Reported measurements

Measurements on CaSiO3 yield a melting point of 1548 °C.

Measurements on KB(CN)4 (tetragonal) yield a melting point of 430 °C.

Measurements on Bi2Sr2CaCu2O8 yield a melting point of 880 °C.

By experiment, one obtains for HPO2Cl2 a melting point of -28 °C.